{"formula": "Cr5Al8 (R3m, D8_10 (Cr5Al8 type), hexagonal setting)", "source": "experimental", "unit cell": "a = 12.7 Å, c = 7.9 Å"}
{"formula": "Sr3Ru2O7 (I4/mmm, Sr3Ti2O7 type)", "source": "experimental", "unit cell": "a = 3.89 Å, c = 20.552 Å"}
{"formula": "Ca4Al8Si8O32(H2O)16 (gismondine)", "source": "experimental", "unit cell": "a = 10.024 Å, b = 10.626 Å, c = 9.832 Å"}
{"formula": "FeB (orthorhombic)", "source": "experimental", "unit cell": "a = 5.508 Å, b = 2.953 Å, c = 4.063 Å"}
{"formula": "CrP (MnP type, orthorhombic A axis, corresponds to hexagonal c)", "source": "experimental", "unit cell": "a = 5.36 Å"}
{"formula": "Pt5Ca (P6/mmm, Cu5Ca type)", "source": "experimental", "unit cell": "a = 5.322 Å, c = 4.368 Å"}
{"formula": "MnSb2O6 (niobite (columbite) type)", "source": "experimental", "unit cell": "a = 14.18 Å, b = 5.74 Å, c = 5.11 Å"}
{"formula": "Rb8Cd4(Se2)2(PSe4)4 (tetragonal)", "source": "experimental", "unit cell": "a = 17.564 Å, c = 7.275 Å"}
{"formula": "La2Co7 (R-3m, powder, Gd2Co7 type)", "source": "experimental", "unit cell": "a = 5.101 Å, c = 36.69 Å"}
{"formula": "KCl (Fm-3m, NaCl type, 298 K)", "source": "experimental", "unit cell": "a = 6.295 Å"}
{"formula": "Na2Ca3Si6O16 (devitrite, triclinic)", "source": "experimental", "unit cell": "a = 7.229 Å, b = 10.173 Å, c = 10.673 Å"}
{"formula": "RhSbS (pyrite-type derivative, ordered, 298 K)", "source": "experimental", "unit cell": "a = 6.027 Å"}